| compound | Seebeck coefficient [μV/K], experimental |
|---|---|
| Pb (200 K) | -0.834 |